Laboratory data

formula	vacancy formation energy (lab-measured) [kJ/mol]
FeAl (Pm-3m, B2, approximate value)	95